composition	unit cell (lab-measured)
KMnF3 (Pm-3m, cubic perovskite, 298 K)	a = 4.189 Å
GaTe (hexagonal, layered)	a = 4.02 Å, c = 16.71 Å